MgSiO3 (clinoenstatite, theoretical density from lattice constants) by measurement -> density 3.19 g/cm³
Al3Gd (P63/mmc, hexagonal) by measurement -> density 4.96 g/cm³
AlI3 (298 K) by measurement -> density 3.89 g/cm³
NiAl by measurement -> density 5.869 g/cm³
Li2SO4(H2O) (specific gravity relative to water) by measurement -> density 2.02 g/cm³
W (rounded to integer) by measurement -> density 19 g/cm³
LuB66 (cubic, theoretical density from lattice) by measurement -> density 2.76 g/cm³
KAlSi3O8 (C2/m, orthoclase, approximate specific gravity) by measurement -> density 2.5 g/cm³